Values from experiment

By experiment, one obtains for Ag8SnSe6 (orthorhombic, calculated from lattice parameters) a density of 7.072 g/cm³.

By experiment, one obtains for Eu a density of 5.27 g/cm³.

Measurements on NiAl (cubic, theoretical density) yield a density of 5.9 g/cm³.

Measurements on Ce (Fm-3m, α) yield a density of 8.23 g/cm³.

Measurements on Eu3In2P4 (orthorhombic, calculated from X-ray cell, 90 K) yield a density of 5.836 g/cm³.

By experiment, one obtains for Na2SO4(H2O)10 (printed as specific gravity) a density of 1.464 g/cm³.

By experiment, one obtains for Zn(IO3)2 (288 to 298 K) a density of 4.98 g/cm³.

By experiment, one obtains for (NH4)2S2O3 a density of 1.64 g/cm³.

Measurements on PbMoO4 (tetragonal, 293 K) yield a density of 6.9 g/cm³.

Measurements on UO2(NO3)2(H2O)6 (288 to 298 K) yield a density of 2.74 g/cm³.

By experiment, one obtains for Co (99% purity, annealed) a density of 8.9 g/cm³.

Measurements on Ca3TaGa3Si2O14 (langasite type, 298 K) yield a density of 4.63 g/cm³.

Measurements on Cu2O (cuprite, specific gravity, 298 K) yield a density of 6.14 g/cm³.

Measurements on ZnS (wurtzite) yield a density of 4 g/cm³.

By experiment, one obtains for Mg3Al2Si3O12 (Ia-3d, pyrope, garnet, 298 K) a density of 3.563 g/cm³.

By experiment, one obtains for PbI2 (300 K) a density of 6.2 g/cm³.